Laboratory data

Experiment gives Si (low doping concentration, for Sb) a diffusion prefactor D0 of 40.9 cm²/s. Experiment gives Si (for Tl) a diffusion prefactor D0 of 1.37 cm²/s. Experiment gives Ni (below Curie temperature, for H) a diffusion prefactor D0 of 0.0048 cm²/s. Experiments find that Te (polycrystal, for Hg, 543 to 713 K) has a diffusion prefactor D0 of 3.4e-05 cm²/s.